Measured properties

## HfCl4 (triple point, sublimes at 1 atm)
Lab-measured results
melting point: 705 K

## Al2O3 (ceramic, 99+% alumina)
Lab-measured results
melting point: 2325 K